By experiment, one obtains for Cu0.706Zn0.294 (rolled brass, 70% Cu 30% Zn) a Poisson's ratio of 0.35.
Measurements on Fe (approximate) yield a Poisson's ratio of 0.27.
By experiment, one obtains for Al2O3 a Poisson's ratio of 0.21.
Measurements on SiC (ceramic, representative value for sintered bodies) yield a Poisson's ratio of 0.18.
Measurements on Ti (polycrystal, commercial purity, grade 1, 298 K) yield a Poisson's ratio of 0.34.
By experiment, one obtains for H2O (P63/mmc, ice Ih, nu13 = -S13/S11, stress in basal plane, transverse strain along c, in the basal plane, 257 K) a Poisson's ratio of 0.224.
By experiment, one obtains for Au (treated as isotropic solid) a Poisson's ratio of 0.412.
By experiment, one obtains for Tc (P63/mmc, polycrystal, hcp, 298 K) a Poisson's ratio of 0.309.
By experiment, one obtains for Ge (p-type, along [111], 298 K) a Poisson's ratio of 0.155.
By experiment, one obtains for SiC (ceramic, armour-grade tile, density 3.152 g/cm3) a Poisson's ratio of 0.17.
By experiment, one obtains for Be (fiber) a Poisson's ratio of 0.02.
By experiment, one obtains for Pd (polycrystal) a Poisson's ratio of 0.393.